| composition | unit cell, lab-measured |
|---|---|
| Pu (monoclinic, 298 K) | a = 6.183 Å, b = 4.822 Å, c = 10.963 Å |